Experiments find that K4Ge4Se10 (monoclinic, first modification) has a unit cell of a = 10.202 Å, b = 11.544 Å, c = 9.806 Å.
Experiments find that U2CN (Fm-3m, NaCl type) has a unit cell of a = 4.93 Å.
Experiments find that CuPb13Sb7S24 (meneghinite) has a unit cell of a = 11.36 Å, b = 24.04 Å, c = 8.26 Å.
Experiments find that Ca24Al12(OH)74(SO4)(CO3)4(H2O)36 (powder, AFm, trigonal R, dried at 35% relative humidity) has a unit cell of a = 5.769 Å, c = 49.205 Å.
Experiments find that NaAlSi3O8 (low albite, triclinic, C-1 setting, 13 K) has a unit cell of a = 8.115 Å, b = 12.762 Å, c = 7.158 Å.
Experiment gives La2Pb(GeSe4)2 (trigonal) a unit cell of a = 9.398 Å, c = 28.273 Å.
Experiment gives PtPb4 (tP10) a unit cell of a = 6.666 Å, c = 5.978 Å.
Experiments find that CaLi2 (P63/mmc, MgZn2 type (C14)) has a unit cell of a = 6.25 Å, c = 10.23 Å.
Experiment gives Gd (Im-3m, bcc, high-temperature phase) a unit cell of a = 4.05 Å.
Experiment gives Mn2Ga (P63/mmc, film, D0_19, sputtered film on Pt (111)) a unit cell of c = 4.39 Å.
Experiments find that KZnCl3(H2O)2 (monoclinic) has a unit cell of a = 12.03 Å, b = 10.09 Å, c = 6.26 Å.
Experiment gives Y3Cd2Zn3 (hexagonal) a unit cell of a = 15.103 Å, c = 14.985 Å.
Experiments find that Cu2ZnSiS4 (orthorhombic, wurtzite-derived) has a unit cell of c = 6.13 Å.
Experiments find that TaCo2 (Fd-3m, MgCu2 type) has a unit cell of a = 6.765 Å.
Experiments find that Na0.42Bi0.42Ca0.16Ti0.84Hf0.16O3 (P4bm, ceramic, tetragonal perovskite P4bm, nominal composition, coexisting with R3c phase, 298 K) has a unit cell of a = 5.507 Å, c = 3.895 Å.
Experiment gives Cu1.15Se (film, fcc, approximate composition, coexisting with Cu2Se, 298 K) a unit cell of a = 5.63 Å.